Reported measurements

composition	density (experimental) [g/cm³]
Cs2NaGdBr6	4.19
BaPbTe2O6 (orthorhombic, calculated from X-ray cell)	6.529
H3BO3 (293 K)	1.46
Sc2O3 (cubic, 293 K)	3.86